Experimental results

In the laboratory, NaAlSi2O6(H2O) (analcime, cubic) shows a unit cell of a = 13.738 Å.
In the laboratory, Cs2SeO4 (orthorhombic) shows a unit cell of a = 6.462 Å, b = 11.25 Å, c = 8.39 Å.
According to lab measurements, Mn0.667Ga0.333 (tetragonal δ) has a unit cell of a = 2.76 Å, c = 3.6 Å.
In the laboratory, Rb3Er2Br9 (R-3c, powder, Cs3Tl2Cl9 type) shows a unit cell of a = 13.402 Å, c = 19.16 Å.